Measured properties

composition & method & activation energy of diffusion [kJ/mol] \\
\hline
Si (for Si) & experiment & 496 \\